Measured properties

- H2O (at 199600 nm, ice, 213 K): refractive index (experimental) 1.8275
- NaCl (at 589.3 nm, rock salt, 293 K): refractive index (experimental) 1.5443